Experimental results

When GaAs (simple donor, ionization energy, for Te) is measured, the defect level below the conduction band is 0.006 eV.
When GaP (acceptor, substitutional, for Ti) is measured, the defect level below the conduction band is 0.5 eV.
When Si (for V) is measured, the defect level below the conduction band is 0.45 eV.
Researchers measured Ge (acceptor, 2-/3-, substitutional, for Ag) and found that its defect level below the conduction band is 0.14 eV.
Researchers measured Ge (double donor, (+/2+), M2/M3 centres, for self-interstitial) and found that its defect level below the conduction band is 0.05 eV.
When Si (double acceptor, -/2- transition, Si site, for Zn) is measured, the defect level below the conduction band is 0.52 eV.
When Si (for oxygen-vacancy pair) is measured, the defect level below the conduction band is 0.17 eV.
When SiC (R3m, 15R, donor, nitrogen concentration about 6e16 cm-3, for N) is measured, the defect level below the conduction band is 0.047 eV.
When Ge (donor, for P) is measured, the defect level below the conduction band is 0.013 eV.
When Si (titanium-hydrogen complex, midgap level, for TiH pair) is measured, the defect level below the conduction band is 0.55 eV.
When Si (complex with one hydrogen atom, for Ir-H complex) is measured, the defect level below the conduction band is 0.17 eV.
Researchers measured GaAs (for Cr, 300 K) and found that its defect level below the conduction band is 0.56 eV.
Researchers measured Si (irradiation-induced defect, for divacancy) and found that its defect level below the conduction band is 0.39 eV.
When InP (deep acceptor, Fe2+ (5E ground state) to conduction band minimum, In site, optical onset, for Fe) is measured, the defect level below the conduction band is 0.64 eV.
When GaAs (donor, Si on Ga site, for Si) is measured, the defect level below the conduction band is 0.006 eV.
Researchers measured Ge (triple acceptor, third level, substitutional, for Cu) and found that its defect level below the conduction band is 0.26 eV.